[measured] Mg(NO3)2(H2O)6 (P21/c, at 589 nm, least principal value): refractive index = 1.3
[measured] (NH4)2Mg(SO4)2(H2O)6 (P21/c, at 589 nm, boussingaultite, middle principal value): refractive index = 1.5